compound	unit cell (experimental)
(Yb0.95Ca0.05)Ba2Cu4O8 (124)	a = 3.822 Å, b = 3.853 Å, c = 27.175 Å
H2S (powder, face-centred cubic, same within 1% over the temperature range, 20.4 to 155 K)	a = 5.77 Å
KTaO3 (perovskite (E2_1), indexed as cubic perovskite type)	a = 3.99 Å
YIrGe2	a = 4.269 Å, b = 15.979 Å, c = 8.813 Å
Al2Se3 (wurtzite)	a = 3.899 Å, c = 6.3 Å
Gd (Im-3m, β (bcc, A2), high-temperature phase, above 1533 K)	a = 4.05 Å
NaIn (Fd-3m, NaTl type, 300 K)	a = 7.332 Å
NiTe (P63/mmc, NiAs type)	a = 3.97 Å
PtSi (MnP type)	a = 5.92 Å, b = 5.58 Å, c = 3.59 Å
Yb0.9Co4Sb10.2Sn1.8 (Im-3, filled skutterudite)	a = 9.081 Å
Y3Ga3Cr2O12 (Ia-3d, garnet)	a = 12.271 Å
Ca10(CrO4)6Cl2 (P63/m, apatite)	a = 10.03 Å, c = 6.78 Å